Values from experiment

formula, source, density [g/cm³]
NaH2PO4(H2O) (orthorhombic), experimental, 2
Ag3AsS3 (xanthoconite), experimental, 5.5
"Na3Li3Al2F12 (cryolithionite, specific gravity)", experimental, 2.8
"ZrV2O7 (Pa-3, ceramic, cubic, 773 K)", experimental, 3
"GeNiPd (PbFCl type, X-ray density)", experimental, 9.7
"Ca2Al2SiO6(OH)2 (I-43m, bicchulite, X-ray density)", experimental, 2.8
"In2O3 (Ia-3, cubic bixbyite)", experimental, 7.1
NpBr3, experimental, 6.6
B (whisker), experimental, 2.3
PbWO4, experimental, 8.3
PbAgSb3S6 (andorite), experimental, 5.4
"Ca2Mn3(PO4)3O2(H2O)3 (P21/c, pararobertsite, measured specific gravity)", experimental, 3.2